formula	size of the conduction band offset (measured) [meV]
GaAs (film, lattice-matched, from well depth fitted to low-temperature absorption spectrum, with Ga0.5In0.5P, Ga0.5In0.5P's edge is higher)	221
Zn0.86Cd0.14Se (with ZnSe)	153
GaAs0.97N0.03 (film, strained layer on GaAs, with GaAs)	400
Si0.5Ge0.5 (film, strained, on Si0.75Ge0.25 buffer, error 60 meV, with Si, Si0.5Ge0.5's edge is higher)	130
ZnSe (with Zn0.77Mn0.23Se)	90
GaAs (film, lattice-matched, from fitting well depth to intersubband spectrum, with Ga0.5In0.5P, Ga0.5In0.5P's edge is higher, 20 K)	221
Zn0.85Cd0.15Se (with Zn0.84Mn0.16Se)	208
Si0.5Ge0.5 (film, strain-symmetrized superlattice, with Si, Si0.5Ge0.5's edge is higher, 298 K)	185